formula & method & standard entropy [J/(mol K)] \\
\hline
Hg2Cl2 (298 K) & experiment & 192.05 \\
ICl (monoclinic) & experiment & 98 \\